Measured properties

As measured, Al (fcc, for Al) is found to have a diffusion prefactor D0 of 1.7 cm²/s.
As measured, Fe (fcc, for Fe, 1373 to 1523 K) is found to have a diffusion prefactor D0 of 0.5 cm²/s.